Laboratory data

In the laboratory, Sr4In2N (tetragonal) shows a unit cell of a = 5.24 Å, c = 30.67 Å.

According to lab measurements, CsTa6Cl12O2 (powder) has a unit cell of a = 6.78 Å, b = 11.66 Å, c = 12.54 Å.

According to lab measurements, Ag0.5Pb1.75SiSe4 (cubic) has a unit cell of a = 14.499 Å.

In the laboratory, ZrC0.870 (ceramic) shows a unit cell of a = 4.702 Å.

In the laboratory, Nd0.64Ca0.36MnO3 (polycrystal) shows a unit cell of a = 5.407 Å, b = 5.458 Å, c = 7.646 Å.

In the laboratory, RbZnBP2O8 (triclinic) shows a unit cell of a = 7.439 Å, b = 7.639 Å, c = 7.861 Å.

In the laboratory, Sm3S4 (I-43d, Th3P4 type, slightly off-stoichiometric, largest-lattice-constant samples) shows a unit cell of a = 8.546 Å.

In the laboratory, Ta4.5Si (hexagonal) shows a unit cell of a = 6.093 Å, c = 4.909 Å.